Experimental results

- K2Cr2O7 (heat flow perpendicular to main crystal axis, 273 K): thermal conductivity (lab-measured) 2.1 W/(m K)
- Ni (technical purity, 99.4%, 473 K): thermal conductivity (lab-measured) 59 W/(m K)
- BN (P63/mmc, hexagonal, pyrolytic BN, along a, 300 K): thermal conductivity (lab-measured) 63 W/(m K)
- MgO (ceramic, 373 K): thermal conductivity (lab-measured) 33 W/(m K)
- Au0.561Ag0.439 (273 K): thermal conductivity (lab-measured) 60 W/(m K)
- ZnSb (p-type thermoelectric material, 473 K): thermal conductivity (lab-measured) 1.6 W/(m K)
- V (298 K): thermal conductivity (lab-measured) 34 W/(m K)
- CaSO4 (polycrystal, anhydrite, natural aggregate, density 2.91 g/cm3, mean of 3, 293 K): thermal conductivity (lab-measured) 5.6 W/(m K)
- MgO (Kodak Irtran 5): thermal conductivity (lab-measured) 50 W/(m K)
- Pt (fcc, 293 K): thermal conductivity (lab-measured) 70 W/(m K)
- Pu0.973Ga0.027 (δ, 773 K): thermal conductivity (lab-measured) 21 W/(m K)
- C (graphite, pyrolytic, in the basal plane): thermal conductivity (lab-measured) 1700 W/(m K)
- Al2O3 (insulating substrate plate): thermal conductivity (lab-measured) 32 W/(m K)
- KBr (from smoothed fit to data, 241 K): thermal conductivity (lab-measured) 5.5 W/(m K)
- BiCuSeO (P4/nmm, undoped, total, 298 K): thermal conductivity (lab-measured) 0.9 W/(m K)
- BiCuSeO (lattice part, undoped, 923 K): thermal conductivity (lab-measured) 0.32 W/(m K)
- Co (hcp, 298 K): thermal conductivity (lab-measured) 90 W/(m K)
- GdB6 (Pm-3m, CaB6 type): thermal conductivity (lab-measured) 48 W/(m K)
- Al2O3 (ceramic, nominal 99.9% Al2O3, typical value, 673 K): thermal conductivity (lab-measured) 13 W/(m K)
- C (amorphous, 173.2 K): thermal conductivity (lab-measured) 1.1 W/(m K)
- CdSe (n-type, undoped, along c, 80 K): thermal conductivity (lab-measured) 32 W/(m K)
- Ge (600 K): thermal conductivity (lab-measured) 27 W/(m K)
- NH4H2PO4 (in the basal plane, 342 K): thermal conductivity (lab-measured) 1.3 W/(m K)
- Cu (film, electroplated): thermal conductivity (lab-measured) 380 W/(m K)
- YCa4O(BO3)3 (along dielectric axis Z, along Z, 293 K): thermal conductivity (lab-measured) 3 W/(m K)
- MoAl2: thermal conductivity (lab-measured) 6.9 W/(m K)
- Sn (in the basal plane, 80 K): thermal conductivity (lab-measured) 102 W/(m K)
- Pb0.999In0.001Te (polycrystal, n-type, SPS bulk, 300 K): thermal conductivity (lab-measured) 2.2 W/(m K)
- BeO (373 K): thermal conductivity (lab-measured) 209 W/(m K)
- TaSe2 (film, exfoliated, 55 nm thick, approximate, in the basal plane, 300 K): thermal conductivity (lab-measured) 11 W/(m K)
- Y3Al5O12 (Nd-doped laser crystal): thermal conductivity (lab-measured) 13 W/(m K)
- Mo (1773 K): thermal conductivity (lab-measured) 84 W/(m K)